Experimental results

## SiO2 (amorphous, fused quartz)
Measured results
Young's modulus: 70.6 GPa

## BeO (1363 K)
Measured results
Young's modulus: 190 GPa

## GaN (film)
Measured results
Young's modulus: 356 GPa

## W (293 K)
Measured results
Young's modulus: 411.88 GPa

## Ni (Fm-3m, fcc)
Measured results
Young's modulus: 220 GPa

## Si3N4 (amorphous, film)
Measured results
Young's modulus: 255 GPa

## Cu (298 K)
Measured results
Young's modulus: 130.43 GPa

## Y3Al5O12 (Ia-3d, ceramic, garnet, Nd-doped, transparent ceramic)
Measured results
Young's modulus: 283.6 GPa